Experimental results

composition, source, Vickers hardness [kgf/mm²]
"Fe4N (γ′, fcc, approximate, nitrided layer on iron)", lab-measured, 550
Cr3C2, lab-measured, 1800
"Y3Al5O12 (Ia-3d, garnet, Nd-doped laser crystal, along [111])", lab-measured, 1548
"Cu4Al3 (monoclinic, microhardness)", lab-measured, 930